Laboratory data

Zn (enthalpy of atomization at 298 K, 298 K) by measurement -> cohesive energy 130 kJ/mol
Ir (ccp, heat of atomization at 298 K, 298 K) by measurement -> cohesive energy 690 kJ/mol
Er (hcp, atomization enthalpy at 298.15 K, not 0 K, 298.15 K) by measurement -> cohesive energy 317 kJ/mol
Rh (standard enthalpy of atomization, 298 K) by measurement -> cohesive energy 556 kJ/mol